Task: give the experimental result for B (amorphous, 1s, relative to Fermi level, for B).
Answer: core-level binding energy 187.5 eV

Q: What core-level binding energy has been measured for V2O5 (1s, referenced to C 1s at 285.0 eV, for O)?
A: 530.8 eV.

Task: give the experimental result for GaAs (3d, for Ga).
Answer: core-level binding energy 19.5 eV

Q: What core-level binding energy has been measured for ZrH1.7 (4p3/2, for Zr)?
A: 28 eV.

Task: give the experimental result for KBr (3d, for Br).
Answer: core-level binding energy 68.8 eV

Task: give the experimental result for MnO (2p3/2, for Mn).
Answer: core-level binding energy 641.7 eV

Task: give the experimental result for KI (3d3/2, for I).
Answer: core-level binding energy 630.5 eV

Q: What core-level binding energy has been measured for Bi2MoO6 (powder, orthorhombic, 4f5/2, for Bi)?
A: 164.58 eV.

Task: give the experimental result for Ga2O3 (1s, referenced to C 1s at 285.0 eV, for O).
Answer: core-level binding energy 530.9 eV

Q: What core-level binding energy has been measured for NaI (Na 1s, for Na)?
A: 1071.4 eV.

Task: give the experimental result for Si (film, Si 2p, vapor deposited, for Si).
Answer: core-level binding energy 99.7 eV

Q: What core-level binding energy has been measured for CuWO4 (4f7/2, for W)?
A: 36.1 eV.

Q: What core-level binding energy has been measured for NdBa0.5Ca0.25Sr0.25Co2O5.58 (P4/mmm, tetragonal double perovskite, O 1s, lattice oxygen component, for O)?
A: 528.8 eV.

Q: What core-level binding energy has been measured for Au (4p1/2, for Au)?
A: 644 eV.

Q: What core-level binding energy has been measured for Lu (5p1/2, for Lu)?
A: 33.5 eV.

Q: What core-level binding energy has been measured for BaMn0.7Cu0.3O3 (Mn 2p3/2, deconvoluted Mn(IV) component, nominal composition, for Mn)?
A: 642.3 eV.